As measured, Fe2TiO4 is found to have a band gap of 2.12 eV.

LaCoO3 was studied experimentally, and its band gap equals 0.3 eV.

As measured, ZnSb is found to have a band gap of 0.6 eV.

As measured, LiB3O5 (direct, 298 K) is found to have a band gap of 7.78 eV.